Laboratory data

compound	Vickers hardness (measured) [kgf/mm²]
W (swaged and recrystallized)	200
Rh0.301Ni0.699 (polycrystal, annealed at 1000 C, 57 wt% Ni)	165
Fe3C (cementite, 25 g load, microconstituent in gray cast iron)	940
TiN (Fm-3m, NaCl type, microhardness, 298 K)	2450
Ti (unstrained surface, grade 115 titanium)	134
W2C (hcp, 50 g load)	3000
MoSi2 (microhardness)	1500
Cr3C2 (approximate)	2700
ZrN (Fm-3m, rock salt)	1480
MoS2 ((100) face, hexagonal, natural molybdenite)	900
Fe2Al7 (microhardness)	1080
Au (fcc, annealed)	22